When P (yellow phosphorus) is measured, the melting point is 44.1 °C.
When H2NSO3H is measured, the melting point is 205 °C.